CaCO3 (tensor component 22, at 94 GHz, along b, 298 K) was studied experimentally, and its static permittivity equals 8.69.

As measured, PbZr0.52Ti0.48O3 (ceramic, tetragonal perovskite, poled, at 1 kHz, doped with 1% Nb2O5) is found to have a static permittivity of 1300.

BaCl2 (powder, at 63 MHz, powder value converted to compact solid, 291 K) was studied experimentally, and its static permittivity equals 11.44.

As measured, CaMg(CO3)2 (dolomite, at MHz frequencies) is found to have a static permittivity of 7.46.